Values from experiment

[measured] Cr2N (hexagonal): unit cell = a = 4.82 Å, c = 4.49 Å
[measured] Co3O4 (Fd-3m, spinel): unit cell = a = 8.08 Å
[measured] Mn3O4 (hausmannite): unit cell = a = 5.76 Å, c = 9.47 Å
[measured] Cu2CdSnS4 (tetragonal): unit cell = a = 5.59 Å